In the laboratory, Ca2SiO4 (beta) shows a standard entropy of 127.74 J/(mol K).